Values from experiment

Task: give the experimental result for Fe0.512Ni0.488 (pore-free material).
Answer: resistivity 45 μΩ cm

Task: give the experimental result for TiSi2 (Fddd, C54, approximate).
Answer: resistivity 15 μΩ cm

Task: give the experimental result for ZrSi2 (film, formed by reacting metal on polysilicon).
Answer: resistivity 37 μΩ cm

Task: give the experimental result for C8K (stage 1 graphite intercalation compound, in the basal plane).
Answer: resistivity 9.1 μΩ cm